MnNiGe (Pnma, TiNiSi type, spiral) by measurement -> magnetic order antiferromagnetic
Gd2Ti2O7 (pyrochlore) by measurement -> magnetic order antiferromagnetic
LuFeO3 (P63cm, film, hexagonal, non-collinear 120 degree, canted along c) by measurement -> magnetic order antiferromagnetic
MnSe2 (Pa-3, pyrite, mixture of third and first kinds, low temperature) by measurement -> magnetic order antiferromagnetic
NdMn2 by measurement -> magnetic order antiferromagnetic
Yb2Fe14B (tetragonal) by measurement -> magnetic order ferrimagnetic
PrCo2P2 by measurement -> magnetic order antiferromagnetic
BaFe2As2 (Fmmm, orthorhombic, spin density wave) by measurement -> magnetic order antiferromagnetic
Ba3Cu2O4Cl2 by measurement -> magnetic order antiferromagnetic
FeO (wüstite, nonstoichiometric FexO) by measurement -> magnetic order antiferromagnetic
Np3As4 by measurement -> magnetic order ferromagnetic
PbFe12O19 (M-type hexagonal ferrite) by measurement -> magnetic order ferrimagnetic